Researchers measured WCl6 (cubic) and found that its melting point is 275 °C.
Researchers measured CaFe2O4 and found that its melting point is 1215 °C.
When Be5B is measured, the melting point is 1160 °C.
Researchers measured S (rhombic, metastable, rapid heating, solid-liquid-vapour triple point) and found that its melting point is 112.8 °C.
Researchers measured Cu2SiS3 (congruent) and found that its melting point is 928 °C.
When SnSe2 is measured, the melting point is 657 °C.
When S2Br2 is measured, the melting point is -46 °C.
When ZrCl4 (sublimes at 331 C) is measured, the melting point is 437 °C.
Researchers measured Li2S and found that its melting point is 1372 °C.
Researchers measured Co2Al5 and found that its melting point is 1170 °C.
When KCl (Fm-3m, NaCl type) is measured, the melting point is 768 °C.
When Rb5Zr4F21 is measured, the melting point is 430 °C.
When Cd(ReO4)2 is measured, the melting point is 624 °C.
When Ga3As4S9 (incongruent) is measured, the melting point is 750 °C.
Researchers measured Na2HAsO4(H2O)12 and found that its melting point is 20 °C.
Researchers measured Fe (rounded value) and found that its melting point is 1500 °C.
Researchers measured Br (solid) and found that its melting point is -7 °C.
When Nd2AlO3N (tetragonal, congruent) is measured, the melting point is 1750 °C.
Researchers measured TaC (cubic) and found that its melting point is 3950 °C.
Researchers measured Cu (commercial purity, electrolytic (ETP)) and found that its melting point is 1080 °C.
Researchers measured TaC (fcc) and found that its melting point is 3800 °C.
When Ti3Ir (Pm-3n, A15, incongruent, peritectic) is measured, the melting point is 1510 °C.
When Na2CO3 is measured, the melting point is 858.1 °C.
Researchers measured Fe2Ge and found that its melting point is 1180 °C.